Values from experiment

Ga2O3 (β, E parallel to b, optical absorption, along b) was studied experimentally, and its optical gap equals 4.9 eV.

Si (amorphous, film, hydrogenated a-Si:H, bulk-like film) was studied experimentally, and its optical gap equals 1.73 eV.

As2Se3 (amorphous, extrapolated Tauc gap, optical absorption, 298 K) was studied experimentally, and its optical gap equals 1.76 eV.

WO3 (film, crystalline sol-gel film) was studied experimentally, and its optical gap equals 3.01 eV.